Researchers measured SrTiO3 (cubic, microwave frequency, 298 K) and found that its static permittivity is 300.
Researchers measured SiO2 (α-quartz, clamped, in the basal plane) and found that its static permittivity is 4.435.
Researchers measured Sm(Ti1.5W0.5)O6 (ceramic, microwave frequency) and found that its static permittivity is 39.4.
When CaCO3 (aragonite, along b) is measured, the static permittivity is 7.7.
When ZnO (along 30° rotated Y) is measured, the static permittivity is 8.6.
When AgInSe2 (in the basal plane, 300 K) is measured, the static permittivity is 11.94.
When (Ca0.4Sm0.4TiO3)0.3(Li0.5Nd0.5TiO3)0.7 (ceramic, microwave frequency) is measured, the static permittivity is 106.
When Pb0.92La0.08(Zr0.65Ti0.35)0.98O3 (ceramic) is measured, the static permittivity is 4000.
When AlN (ceramic, approximate) is measured, the static permittivity is 8.9.
Researchers measured Ba0.75Sr0.25TiO3 (film, 80 nm film, rf sputtered, Pt electrodes) and found that its static permittivity is 320.
Researchers measured BaTiO3 (4mm, clamped, in the basal plane) and found that its static permittivity is 1970.
When AgBr (low-temperature value where available) is measured, the static permittivity is 10.6.
When K0.67Ba0.33Ga1.33Ge2.67O8 (ceramic, at microwave frequency) is measured, the static permittivity is 5.9.
Researchers measured CuO and found that its static permittivity is 10.
When SiC (β, 298 K) is measured, the static permittivity is 9.7.
When ZrTiO4 (ceramic, disordered (high-temperature form), at 8.2 GHz, 96% dense, quenched, cation-disordered) is measured, the static permittivity is 43.8.
When Ba4.2Nd9.2Ti18O54 (ceramic, microwave frequency) is measured, the static permittivity is 88.
When Bi4Ti3O12 (approximate) is measured, the static permittivity is 150.
Researchers measured AgI and found that its static permittivity is 9.1.
Researchers measured AlN (ceramic, typical sintered substrate with sintering additives) and found that its static permittivity is 8.9.
When BaBi2Ta2O9 (film, orthorhombic layered perovskite, solution-deposited on Pt, 10% excess Bi, annealed at 750 C) is measured, the static permittivity is 151.8.
When LiTaO3 (in the basal plane, 80 K) is measured, the static permittivity is 39.4.
When Al2O3 (ceramic, 99.5% alumina, at 1 MHz, 298 K) is measured, the static permittivity is 9.7.
When SiO (film, evaporated, at 1-1000 kHz, 298 K) is measured, the static permittivity is 6.